Laboratory data

Experiments find that Zr3Au (Pm-3n, A15, highest reported, composition may deviate from 3:1) has a superconducting temperature of 0.9 K.
Experiments find that FeSe (PbO type) has a superconducting temperature of 8 K.
Experiments find that EuBa2Cu3O6.95 (orthorhombic 123, approximate, value for the 123 family) has a superconducting temperature of 90 K.
Experiment gives SiC (Al-doped) a superconducting temperature of 1.5 K.
Experiments find that CaKFe4As4 (P4/mmm, 1144) has a superconducting temperature of 35 K.
Experiment gives Sr2CuO2(CO3)0.85(BO3)0.15 (powder, approximate, after treatment at 1100 C and 3 GPa, measured at ambient pressure) a superconducting temperature of 35 K.
Experiments find that Mo3(Se0.9Te0.1)4 (Mo3Se4 type, upper end of transition width, zero pressure) has a superconducting temperature of 6.16 K.
Experiment gives HgBa2CuO4 (oxygen excess, O4+delta) a superconducting temperature of 97 K.
Experiment gives Sm1.85Ce0.15CuO4 (T', approximate onset, optimally doped, slightly oxygen-deficient) a superconducting temperature of 20 K.
Experiments find that SrPtGe3 (I4mm, polycrystal, BaNiSn3 type) has a superconducting temperature of 1 K.
Experiment gives NbN0.72C0.22 (Fm-3m, B1 (NaCl), onset; analysed composition, O:Nb 0.0006) a superconducting temperature of 17.8 K.
Experiment gives LaC2 a superconducting temperature of 1.61 K.
Experiment gives InTe (Fm-3m, NaCl type, high-pressure phase, approximate) a superconducting temperature of 3.5 K.
Experiment gives FeTe0.8S0.2 (polycrystal, zero resistivity, after treatment in sake) a superconducting temperature of 7.1 K.
Experiment gives C4KHg a superconducting temperature of 0.86 K.
Experiments find that RuSr2EuCu2O8 (Ru-1212, approximate, sample dependent) has a superconducting temperature of 32 K.
Experiments find that HfNb has a superconducting temperature of 9.5 K.
Experiments find that SnMo6S8 (monoclinic Mo2S3 type, synthesised at high pressure, not Chevrel phase) has a superconducting temperature of 14.4 K.
Experiments find that (V0.98Fe0.02)3Si (Pm-3n, Cr3Si type) has a superconducting temperature of 13.4 K.
Experiment gives Ti0.76Nb0.22Al0.02 (polycrystal, wire cold-worked from as-cast alloy) a superconducting temperature of 7.5 K.
Experiment gives Y0.86Ca0.14Ba2Cu3O6.788 a superconducting temperature of 78 K.
Experiment gives PRuZr (Co2Si type) a superconducting temperature of 3.46 K.
Experiments find that YBa2Cu3O6.49 (orthorhombic, midpoint of diamagnetic transition) has a superconducting temperature of 37 K.
Experiments find that Mo0.5Pd0.5 (A3) has a superconducting temperature of 3.52 K.